Experiments find that Ca3TaGa3Si2O14 (langasite type, along a, 290 K) has a Young's modulus of 111.4 GPa. Experiment gives Cd (298 K) a Young's modulus of 55 GPa. Experiments find that SiC (ceramic, α, sintered, approximate, 298 K) has a Young's modulus of 480 GPa. Experiments find that Sn (polycrystal, cast) has a Young's modulus of 45.5 GPa. Experiments find that ZrC (face-centred cubic, 293 K) has a Young's modulus of 380 GPa. Experiment gives U (dynamic modulus, 293 K) a Young's modulus of 206 GPa. Experiments find that SiC (ceramic, α, slip cast sintered, secant modulus, not corrected for porosity, 1773 K) has a Young's modulus of 377 GPa. Experiments find that (NH4)2SnCl6 (Hill average of single-crystal elastic constants, 292 K) has a Young's modulus of 21.2 GPa. Experiments find that SiC (298 K) has a Young's modulus of 476 GPa. Experiments find that SnSe has a Young's modulus of 26.4 GPa. Experiments find that InAs has a Young's modulus of 74 GPa. Experiment gives Zn (P63/mmc, polycrystal, hcp) a Young's modulus of 99.3 GPa. Experiments find that Al2O3 (average value, 298 K) has a Young's modulus of 380 GPa. Experiments find that Cu (typical value) has a Young's modulus of 130 GPa. Experiments find that Al (fcc, derived from single-crystal elastic constants, along [531]) has a Young's modulus of 71.1 GPa. Experiment gives ZrB2 (ceramic, 298 K) a Young's modulus of 500 GPa.